Another example is Ge3Bi2Te6, with a gap of approximately 0.24 eV.

Ge38Sb8I8 has a gap of 1.16 eV.